Measured properties

Task: give the experimental result for Rh ((100) face, initial heat, low coverage, for C2H2, 300 K).
Answer: heat of adsorption 210 kJ/mol

Q: What heat of adsorption has been measured for SiO2 (second-law, tracer amounts, for SbCl5)?
A: 34 kJ/mol.

Task: give the experimental result for Ru ((0001) face, desorption energy, zero-coverage end, assumed prefactor 1e13 /s, for Xe, 100 K).
Answer: heat of adsorption 35.6 kJ/mol

Q: What heat of adsorption has been measured for Nb (polycrystal, low coverage, for CO2, 298 K)?
A: 626 kJ/mol.

Q: What heat of adsorption has been measured for Ni ((110) face, low coverage, for CO)?
A: 125 kJ/mol.

Task: give the experimental result for Mn (polycrystal, low coverage, for CO, 298 K).
Answer: heat of adsorption 326 kJ/mol

Task: give the experimental result for Fe ((110) face, for CO).
Answer: heat of adsorption 147 kJ/mol

Task: give the experimental result for Ni ((100) face, for H2).
Answer: heat of adsorption 96.1 kJ/mol